Q: What thermal conductivity has been measured for BeO (ceramic)?
A: 219.6 W/(m K).

Task: give the experimental result for Cu (800 K).
Answer: thermal conductivity 366 W/(m K)

Q: What thermal conductivity has been measured for BeO (ceramic, substrate ceramic)?
A: 270 W/(m K).

Q: What thermal conductivity has been measured for Al2O3 (ceramic, pressureless sintered)?
A: 25.1 W/(m K).

Q: What thermal conductivity has been measured for InP (300 K)?
A: 68 W/(m K).

Q: What thermal conductivity has been measured for Au0.504Ag0.496 (approximate, alloy composition given in wt%, 273 K)?
A: 61 W/(m K).

Q: What thermal conductivity has been measured for Be (polycrystal, extruded structural-grade beryllium)?
A: 180 W/(m K).

Task: give the experimental result for K (330.4 K).
Answer: thermal conductivity 90.4 W/(m K)

Q: What thermal conductivity has been measured for B (200 K)?
A: 55 W/(m K).

Task: give the experimental result for BaB6 (cubic).
Answer: thermal conductivity 46.9 W/(m K)

Task: give the experimental result for BN (ceramic, pressed ceramic, specific gravity 2.09-2.18, along perpendicular to pressing direction, 1173 K).
Answer: thermal conductivity 26.4 W/(m K)

Task: give the experimental result for La2Zr1.8Ta0.2O7 (1273 K).
Answer: thermal conductivity 1.4 W/(m K)

Q: What thermal conductivity has been measured for TiB2 (P6/mmm, AlB2 type)?
A: 64.4 W/(m K).

Q: What thermal conductivity has been measured for W (298 K)?
A: 164 W/(m K).

Task: give the experimental result for UO2 (ceramic, pore-free).
Answer: thermal conductivity 7.3 W/(m K)

Q: What thermal conductivity has been measured for Ni (298 K)?
A: 91.73 W/(m K).

Task: give the experimental result for Au (Fm-3m, fcc, 300 K).
Answer: thermal conductivity 320 W/(m K)

Task: give the experimental result for LiAlO2 (ceramic, 773 K).
Answer: thermal conductivity 2.4 W/(m K)

Task: give the experimental result for Na (83 K).
Answer: thermal conductivity 155 W/(m K)

Task: give the experimental result for Al (foil).
Answer: thermal conductivity 206 W/(m K)

Task: give the experimental result for Nb.
Answer: thermal conductivity 59 W/(m K)

Task: give the experimental result for PbTe (doped thermoelectric material).
Answer: thermal conductivity 2.5 W/(m K)

Task: give the experimental result for MgO (ceramic, 3-7% porosity, 1273 K).
Answer: thermal conductivity 6.69 W/(m K)

Q: What thermal conductivity has been measured for Y3Sc2Ga3O12 (Ia-3d, garnet, undoped, 300 K)?
A: 8.3 W/(m K).